{"formula": "CaS (host lattice for dilute Eu2+ doping)", "source": "experimental", "unit cell": "a = 5.69 Å"}
{"formula": "Xe (Fm-3m, fcc, 88 K)", "source": "experimental", "unit cell": "a = 6.24 Å"}
{"formula": "Bi (R-3m, A7, hexagonal axes)", "source": "experimental", "unit cell": "a = 4.54 Å, c = 11.84 Å"}
{"formula": "Tb3Ga5O12 (Ia-3d, garnet)", "source": "experimental", "unit cell": "a = 12.34 Å"}
{"formula": "Ge12In2Te15 (cubic, quenched from 590 C)", "source": "experimental", "unit cell": "a = 5.947 Å"}
{"formula": "Li3NiF6 (α, cryolite-related orthorhombic)", "source": "experimental", "unit cell": "a = 9.6 Å, b = 8.37 Å, c = 4.9 Å"}
{"formula": "NdP (Fm-3m, NaCl type)", "source": "experimental", "unit cell": "a = 5.826 Å"}
{"formula": "Fe3B0.9C0.1 (Fe3C type)", "source": "experimental", "unit cell": "a = 4.45 Å, b = 5.405 Å, c = 6.668 Å"}